Laboratory data

When Sn (4p1/2, for Sn) is measured, the core-level binding energy is 83.6 eV.

Researchers measured CrO3 (Cr 2p3/2, bulk standard, referenced to Si 2p of silica gel at 103.3 eV, for Cr) and found that its core-level binding energy is 579.24 eV.